## Zn3(AsO4)2(H2O)8 (at 589 nm, koettigite, least principal value)
Experimental results
refractive index: 1.622

## NaBeSi3O7(OH) (at 589 nm, epididymite, greatest principal value)
Experimental results
refractive index: 1.546

## CaSO4(H2O)2 (at 589 nm, gypsum, least principal value)
Experimental results
refractive index: 1.52

## Ge (at 2599 nm)
Experimental results
refractive index: 4.068

## SiO2 (at 90909 nm, quartz, far infrared, at 110 cm-1, in the basal plane)
Experimental results
refractive index: 2.132

## KAl3Si3O10(OH)2 (at 589 nm, muscovite, middle principal value)
Experimental results
refractive index: 1.582

## KGd(WO4)2 (at 1070 nm, monoclinic, middle principal value)
Experimental results
refractive index: 2.014

## Pb5(PO4)3Cl (at 589 nm, pyromorphite)
Experimental results
refractive index: 2.058

## Cs2Cd(SO4)2(H2O)6 (at 589 nm, greatest principal value, 298 K)
Experimental results
refractive index: 1.506

## CaMg(CO3)2 (at 589 nm, dolomite, natural crystal, in the basal plane, 290 K)
Experimental results
refractive index: 1.6817

## Fe(SO4)(OH)(H2O)2 (at 589 nm, butlerite, natural, Argentina, middle principal value)
Experimental results
refractive index: 1.665

## SiO2 (P3221, at 589 nm, low (α) quartz, mean over directions)
Experimental results
refractive index: 1.55

## BaSO4 (at 589 nm, baryte, least principal value)
Experimental results
refractive index: 1.636

## BaSO4 (Pnma, at 480 nm, baryte, least principal value, 292 K)
Experimental results
refractive index: 1.643

## CaMnSi2O6 (at 589 nm, johannsenite, greatest principal value)
Experimental results
refractive index: 1.729

## C (Fd-3m, diamond)
Experimental results
refractive index: 2.439

## MgSO3(H2O)3 (at 589 nm, orthorhombic, greatest principal value)
Experimental results
refractive index: 1.595

## K0.9Ba0.1Al1.1Si2.9O8 (at 589 nm, hyalophane, natural mineral, Cn10, greatest principal value)
Experimental results
refractive index: 1.532

## KCl (at 577 nm)
Experimental results
refractive index: 1.4899

## KGd(WO4)2 (at 1064 nm, monoclinic, middle principal value)
Experimental results
refractive index: 2.01

## (PbMg0.3333Nb0.6667O3)0.67(PbTiO3)0.33 (at 633 nm, poled along <001>, in the basal plane, 298 K)
Experimental results
refractive index: 2.599

## Fe0.95Mn0.05SiO3 (at 589 nm, clinoferrosilite, least principal value)
Experimental results
refractive index: 1.763

## CaSO4 (CaSO4 III (soluble anhydrite), average over directions)
Experimental results
refractive index: 1.514

## PbMoO4 (at 589 nm, wulfenite, single listed index of anisotropic mineral)
Experimental results
refractive index: 2.4